Reported measurements

Q: What Curie-Weiss temperature has been measured for Mn0.5Zn0.5F2 (P42/mnm, rutile, Curie-Weiss fit 76-295 K)?
A: -50 K.

Q: What Curie-Weiss temperature has been measured for HoP (Fm-3m, NaCl type)?
A: 4.2 K.

Task: give the experimental result for KMn0.724Ni0.276F3 (fitted above 450 K).
Answer: Curie-Weiss temperature -196 K

Q: What Curie-Weiss temperature has been measured for HoCoO3 (powder, fit below 350 K)?
A: -4 K.